Experimental results

- H2S2O7: formation enthalpy (measured) -1270 kJ/mol